Researchers measured Zn (P63/mmc, hcp, for Zn) and found that its diffusion prefactor D0 is 0.1 cm²/s.